Values from experiment

Tb3Co11B4 (P6/mmm, 2e site, for Tb, 15 K) was studied experimentally, and its ordered moment equals 7.9 μB.
As measured, DyAl2 (Fd-3m, C15, for Dy) is found to have an ordered moment of 9.5 μB.
As measured, CeInAg2 (Fm-3m, L21 Heusler, for Ce, 2 K) is found to have an ordered moment of 0.95 μB.
Ho (for Ho) was studied experimentally, and its ordered moment equals 9.7 μB.